Nd2Sn2O7 ($E_g$ = 3.5 eV) is a wide-gap material. La2NiO4 exhibits a band gap of about 4.0 eV.